Measured properties

Task: give the experimental result for Cd (for Cd, in the basal plane, 403 to 583 K).
Answer: activation energy of diffusion 0.83 eV

Task: give the experimental result for NaCl (for Na).
Answer: activation energy of diffusion 1.6 eV

Q: What activation energy of diffusion has been measured for Fe (bcc, for Fe)?
A: 2.5 eV.

Q: What activation energy of diffusion has been measured for Mg2SiO4 (MgSiO3 buffered, all directions together, for Si, 1523 to 1793 K)?
A: 4.3 eV.

Task: give the experimental result for Si0.8Ge0.2 (film, relaxed, for As, 1155 to 1393 K).
Answer: activation energy of diffusion 3.8 eV

Task: give the experimental result for Si (vacancy diffusion, for P).
Answer: activation energy of diffusion 3.7 eV

Q: What activation energy of diffusion has been measured for Be (P63/mmc, hcp, for Be, in the basal plane, 836 to 1343 K)?
A: 1.6 eV.

Q: What activation energy of diffusion has been measured for Si (vacancy diffusion, for Ga)?
A: 3.5 eV.

Task: give the experimental result for Si (for Bi, 1463 to 1667 K).
Answer: activation energy of diffusion 3.9 eV

Task: give the experimental result for Pt (bulk self-diffusion, from surface step fluctuations, for Pt).
Answer: activation energy of diffusion 2.8 eV

Task: give the experimental result for ZnTe (for Te, 1000 to 1250 K).
Answer: activation energy of diffusion 3.8 eV

Q: What activation energy of diffusion has been measured for LiNaSO4 (bcc, high-temperature phase, for Li)?
A: 0.63 eV.

Task: give the experimental result for Ag (for Au).
Answer: activation energy of diffusion 2 eV

Task: give the experimental result for PbS (stoichiometric, n = p, for Pb, 773 to 1073 K).
Answer: activation energy of diffusion 1.5 eV

Task: give the experimental result for Cu (dilute, for Au, 1023 to 1273 K).
Answer: activation energy of diffusion 2 eV

Q: What activation energy of diffusion has been measured for NbC (for Nb)?
A: 4.7 eV.

Q: What activation energy of diffusion has been measured for Si (reanalysed data, for C, 1343 to 1673 K)?
A: 3.1 eV.

Q: What activation energy of diffusion has been measured for GaAs (for As)?
A: 3.2 eV.

Task: give the experimental result for InAs (for Cu).
Answer: activation energy of diffusion 0.52 eV

Task: give the experimental result for GaAs (F-43m, zincblende, for Cu).
Answer: activation energy of diffusion 0.53 eV

Q: What activation energy of diffusion has been measured for Ge (for As, 973 to 1063 K)?
A: 2.5 eV.

Q: What activation energy of diffusion has been measured for Li2SO4 (fcc, for Na)?
A: 0.31 eV.

Task: give the experimental result for Al (for Al).
Answer: activation energy of diffusion 1.5 eV

Q: What activation energy of diffusion has been measured for CdS (Cd saturated, for Cd, 973 to 1403 K)?
A: 2 eV.